Experimental results

In the laboratory, In0.15Ga0.85As (film, pseudomorphic strained InGaAs layer on GaAs substrate, approximate, with GaAs, GaAs's edge is higher) shows a size of the conduction band offset of 0.15 eV. According to lab measurements, Si ((100) face, conventional thermal oxide, assuming tunnelling mass 0.42, with SiO2, SiO2's edge is higher) has a size of the conduction band offset of 3.2 eV. In the laboratory, Al2O3 (film, (100) face, as-deposited 5 nm film, extrapolated to zero field, with Si, Al2O3's edge is higher) shows a size of the conduction band offset of 2.1 eV. According to lab measurements, CdS (approximate, in CIGS solar cell stack, with ZnO, CdS's edge is higher) has a size of the conduction band offset of 0.2 eV. According to lab measurements, In0.37Ga0.63As (strained InGaAs, with InP) has a size of the conduction band offset of 0.175 eV. In the laboratory, SiO2 (amorphous, film, (100) face, ultraclean thermal oxide on Si(100), with Si) shows a size of the conduction band offset of 3.5 eV. In the laboratory, Si (with GaN) shows a size of the conduction band offset of 0.5 eV. In the laboratory, InAs (approximate value, with AlSb, AlSb's edge is higher) shows a size of the conduction band offset of 1.45 eV. In the laboratory, In0.52(Al0.75Ga0.25)0.48As (film, with In0.53Ga0.47As, In0.52(Al0.75Ga0.25)0.48As's edge is higher, 77 K) shows a size of the conduction band offset of 0.358 eV. According to lab measurements, In0.48Ga0.52P (film, disordered InGaP, (100) MOCVD interface altered by 2.5 min AsH3 cover, with GaAs, In0.48Ga0.52P's edge is higher) has a size of the conduction band offset of 0.05 eV. In the laboratory, Ge ((001) face, Ge deposited by CVD on (001) Si, probably not pseudomorphic, with Si) shows a size of the conduction band offset of 0.05 eV. According to lab measurements, HfO2 (assuming a gap of 5.8 eV, with Si, HfO2's edge is higher) has a size of the conduction band offset of 1.3 eV. According to lab measurements, In0.38Ga0.62As (n-P heterojunction, with GaSb0.36As0.64) has a size of the conduction band offset of 0.38 eV. According to lab measurements, SiC (4H, with SiO2, SiO2's edge is higher) has a size of the conduction band offset of 2.7 eV. According to lab measurements, AlSb (multiple quantum well, with GaSb) has a size of the conduction band offset of 0.45 eV. According to lab measurements, Ga2O3 (polycrystalline In2O3 by ALD, with In2O3) has a size of the conduction band offset of 0.35 eV.